Cu3TaS4 is characterized by a gap of approximately 2.75 eV.

Sr5Ta4O15 has a gap of about 4.75 eV.